Values from experiment

Experiment gives Pb0.91La0.09(Zr0.8Ti0.2)0.9775O3 (ceramic, fired at 1370 C, after 4 kV/mm DC treatment, 298 K) a static permittivity of 2402. Experiment gives K0.45Na0.55NbO3 (ceramic, poled ceramic, eps11, free (constant stress), 298 K) a static permittivity of 290. Experiment gives BaTiO3 (single domain, polar direction, along c, 298 K) a static permittivity of 160. Experiments find that CaF2 (fluorite, at radio frequency) has a static permittivity of 6.79. Experiments find that KH2PO4 (clamped, high frequency, in the basal plane) has a static permittivity of 44. Experiments find that S (sublimed, at 100 Hz to 1 kHz, 298 K) has a static permittivity of 3.69. Experiment gives CaMgSi2O6 (powder, diopside, 60 Hz, 250 mesh powder in liquid) a static permittivity of 7.16. Experiment gives RbBr (bulk) a static permittivity of 4.7. Experiment gives CaTi0.5Mg0.1667Nb0.3333O3 (ceramic, microwave frequency) a static permittivity of 54. Experiment gives Pb0.6Ca0.4ZrO3 (ceramic, at microwave frequency) a static permittivity of 94. Experiment gives HgS (α (cinnabar), constant strain, along c) a static permittivity of 25.5. Experiments find that LiF (at 100 Hz to 10 GHz, 353 K) has a static permittivity of 9.11. Experiments find that GaN (P63mc, wurtzite, 298 K) has a static permittivity of 8.9. Experiment gives La(Mg0.5Sn0.5)O3 (ceramic, at microwave frequency) a static permittivity of 20.1. Experiments find that InSb (1e+14 carriers per cm³, I, at 70 GHz, 77 K) has a static permittivity of 17.78. Experiments find that Ba0.917Ca0.083TiO3 (ceramic, poled, perpendicular to poling axis, clamped (constant strain), low signal, 298 K) has a static permittivity of 1000.